Reported measurements

[experimental] NiSb2 (Pnnm, marcasite/loellingite type, two of the six cation-anion bonds, for Ni-Sb, 298 K): bond length = 2.6 Å
[experimental] SiO2 (α-cristobalite, average Si-O distance, for Si-O): bond length = 1.6 Å
[experimental] BaMnF5(H2O) (equatorial F, medium bond, for Mn-F): bond length = 1.9 Å
[experimental] CrI2 (equatorial, for Cr-I): bond length = 2.7 Å
[experimental] Bi (rhombohedral, for Bi-Bi): bond length = 3.1 Å
[experimental] Cu3(CO3)2(OH)2 (azurite, M1 square planar site, mean of four bonds, for Cu-O): bond length = 1.9 Å
[experimental] Bi0.8Dy0.2FeO3 (Pnma, ceramic, two longest bonds of octahedron; sample also contains R3c phase, for Fe-O, 298 K): bond length = 2.1 Å
[experimental] ReP4 (Pbca, metal-metal distance, for Re-Re): bond length = 3 Å
[experimental] Cu2P4O12 (equatorial Cu-O in elongated CuO6 octahedron, for Cu-O): bond length = 1.9 Å
[experimental] Os (P63/mmc, hcp, for Os-Os): bond length = 2.7 Å
[experimental] MoCl3 (short distance within metal-metal bonded pair, for Mo-Mo): bond length = 2.8 Å
[experimental] Na0.6VSe2 (for Na-Se): bond length = 3 Å
[experimental] Nb3Rh (Pm-3n, A15, for Nb-Nb): bond length = 2.6 Å
[experimental] Fe2(PO4)Cl (mean over PO4 tetrahedra, for P-O): bond length = 1.5 Å
[experimental] Pb4Fe3O8Cl (P4/mmm, hematophanite, Fe(2) octahedral site, shortest, for Fe-O): bond length = 1.9 Å
[experimental] La0.5Ca0.5MnO3 (approximate, long bond at Mn3+ site, charge-ordered, low temperature, for Mn-O): bond length = 2.1 Å
[experimental] Sr1.98Eu0.02IrO4 (I41/acd, powder, tetragonal, in-plane Ir-O1, for Ir-O): bond length = 2 Å
[experimental] Hg2I2 (for Hg-Hg): bond length = 2.7 Å
[experimental] Pd3U0.92S4 (Pm-3n, Pt-bronze type, for U-S): bond length = 2.9 Å
[experimental] P (black, orthorhombic, for P-P): bond length = 2.2 Å
[experimental] I2(SO3F)2 (P212121, for I-I): bond length = 2.7 Å
[experimental] NbOCl2 (shorter of two Nb-O distances, for Nb-O): bond length = 1.8 Å
[experimental] C (P63/mmc, graphite, within the layer, for C-C, in the basal plane): bond length = 1.4 Å
[experimental] Tm (hexagonal, to closest atom out of basal plane, for Tm-Tm): bond length = 3.5 Å
[experimental] (NbSe4)3I (P4/mnc, within Se2 pair, for Se-Se): bond length = 2.3 Å
[experimental] Ca0.875Y0.125S1.0625 (Fm-3m, powder, NaCl type, mean cation-S distance, cation vacancies, prepared at 1200 C, for (Ca,Y)-S): bond length = 2.8 Å
[experimental] KCo(Au(CN)2)3 (P312, for C-N): bond length = 1.1 Å
[experimental] LuSBr (Pmmn, powder, FeOCl type, mean of 2 Lu-Br distances, for Lu-Br): bond length = 2.8 Å
[experimental] RuSb2 (Pnnm, marcasite/loellingite type, four of the six cation-anion bonds, for Ru-Sb, 298 K): bond length = 2.7 Å
[experimental] Ca3Al2Si3O12 (Ia-3d, grossular (garnet), octahedral site, for Al-O): bond length = 1.9 Å
[experimental] NaF (Fm-3m, NaCl structure, half the experimental lattice constant, for Na-F): bond length = 2.3 Å
[experimental] CaH2 (Pnma, orthorhombic, shorter of two listed distances, for Ca-H): bond length = 2.3 Å